Experimental results

## B14Si (β-boron type, hexagonal axes)
Experimental results
unit cell: a = 11.13 Å, c = 23.83 Å

## Na1.72Al10.66Li0.30O17 (R-3m, β" alumina)
Experimental results
unit cell: a = 5.61 Å, c = 33.46 Å

## KH2PO4 (tetragonal, larger cell rotated 45 degrees, 123 K)
Experimental results
unit cell: a = 10.49 Å

## AmF3 (P-3c1, powder, LaF3 type, along a)
Experimental results
unit cell: a = 7.04 Å